compound & method & superconducting temperature [K] \\
\hline
Ga (α, crystalline) & experiment & 1.08 \\
Nb0.95Ta0.05Se3 (powder, 5 atomic % Ta doping) & experiment & 1.5 \\
La2CuO4 (bulk superconductivity after anneal at 773 K under 500 bar oxygen) & experiment & 37 \\
TaS2 (4Hb) & experiment & 2.7 \\